Values from experiment

When TiO2 (P42/mnm, at 589 nm, rutile, synthetic crystal) is measured, the birefringence is 0.287. When Na2SO4 (thenardite) is measured, the birefringence is 0.013. Researchers measured SiO2 (at 589 nm, quartz, maximum birefringence) and found that its birefringence is 0.009. When BeAl2O4 (at 589 nm, chrysoberyl) is measured, the birefringence is 0.01. Researchers measured MnCO3 (rhodochrosite) and found that its birefringence is 0.214. Researchers measured CaCO3 (R-3c, at 589 nm, calcite) and found that its birefringence is 0.172. When BeAl2O4 (chrysoberyl, alexandrite, Cr-doped) is measured, the birefringence is 0.009. When MgB2O(OH)6 (at 589 nm, pinnoite) is measured, the birefringence is 0.01. Researchers measured BaSO4 (at 589 nm, barite, greatest minus least index) and found that its birefringence is 0.012. Researchers measured Mg2Al4Si5O18 (cordierite) and found that its birefringence is 0.01. When BaB2O4 (beta) is measured, the birefringence is 0.118. Researchers measured LiNbO3 (at 1064 nm, 298 K) and found that its birefringence is 0.084. Researchers measured Rb2Co(SeO4)2(H2O)6 (at 589 nm, monoclinic Tutton's salt) and found that its birefringence is 0.017. When SiO2 (quartz, natural gem quartz) is measured, the birefringence is 0.009. When Te (at 10600 nm) is measured, the birefringence is 1.45. Researchers measured LiIO3 (α, approximate, no - ne) and found that its birefringence is 0.15.